Experiment gives KNiF3 (cubic perovskite, for Ni-F) a bond length of 2 Å.

Experiment gives ErMo6S8 (R-3, rhombohedral, shortest intracluster distance, within Mo3 triangle, for Mo-Mo) a bond length of 2.7 Å.